[experimental] (NH4)2SnCl6 (Fm-3m, K2PtCl6 type (J1_1)): unit cell = a = 10.06 Å